When Nd2(SO4)3(H2O)8 (directly measured density) is measured, the density is 2.82 g/cm³. Researchers measured SiO2 (P42/mnm, stishovite, 298 K) and found that its density is 4.2874 g/cm³. When Mn5(PO3OH)2(PO4)2(H2O)4 (C2/c, huréaulite) is measured, the density is 3.19 g/cm³. Researchers measured Pb (wrought metal) and found that its density is 11.34 g/cm³.